Fe (in ultra high vacuum or helium) by measurement -> mean surface energy 1.95 J/m²
Ta (surface tension of solid, 1773 K) by measurement -> mean surface energy 2.82 J/m²
CdO (powder, rough surface enthalpy from heat of dissolution of powder) by measurement -> mean surface energy 0.5 J/m²
Mo (solid at melting point) by measurement -> mean surface energy 1.96 J/m²
SiO2 (amorphous, fibre described as quartz, 1373 K) by measurement -> mean surface energy 0.29 J/m²
Ca(OH)2 (powder, total surface enthalpy) by measurement -> mean surface energy 1.18 J/m²
Co (1627 K) by measurement -> mean surface energy 1.97 J/m²
Au (at the melting point) by measurement -> mean surface energy 1.39 J/m²
Al2O3 (R-3c, corundum, 2123 K) by measurement -> mean surface energy 0.905 J/m²
H2O (ice, just below melting point, approximate) by measurement -> mean surface energy 0.11 J/m²
TiO2 (Pbca, brookite, surface enthalpy, from calorimetry of nanocrystalline samples) by measurement -> mean surface energy 1 J/m²
Sn (solid-vapour, at the melting point) by measurement -> mean surface energy 0.685 J/m²
Mo (at melting point, in vacuum) by measurement -> mean surface energy 2.63 J/m²
Sn (in air, 486 K) by measurement -> mean surface energy 0.685 J/m²
Pt (1584 K) by measurement -> mean surface energy 2.34 J/m²
Ag (in inert atmosphere, average over orientations, 1023 K) by measurement -> mean surface energy 1.14 J/m²
Nb (high temperature, printed temperature unit doubtful) by measurement -> mean surface energy 2.1 J/m²
Ag (in vacuum or inert atmosphere, 1023 K) by measurement -> mean surface energy 1.11 J/m²
Al2O3 (corundum, 2123 K) by measurement -> mean surface energy 0.905 J/m²
Cr (solid-vapor, at the melting point) by measurement -> mean surface energy 2.3 J/m²
Pt (1583 K) by measurement -> mean surface energy 2.3 J/m²
Cu (polycrystal, surface free energy, wire in vacuum, 1220 to 1320 K) by measurement -> mean surface energy 1.65 J/m²
Fe (γ, 1623 K) by measurement -> mean surface energy 2.1 J/m²
ZrC by measurement -> mean surface energy 0.9 J/m²
MgO (298 K) by measurement -> mean surface energy 1.2 J/m²
Fe (crystal-vapor surface) by measurement -> mean surface energy 1.95 J/m²
ZrO2 (monoclinic, surface enthalpy, derived from calorimetric data) by measurement -> mean surface energy 1.9 J/m²
VC by measurement -> mean surface energy 1.35 J/m²
Ta (at the melting point) by measurement -> mean surface energy 2.5 J/m²
Ag (solid-vapor, thin wires) by measurement -> mean surface energy 1.2 J/m²
Cu (approximate, solid-vapour) by measurement -> mean surface energy 1.7 J/m²
Ni0.78Cr0.22 (composition converted from 20 wt% Cr, 1333 K) by measurement -> mean surface energy 2.16 J/m²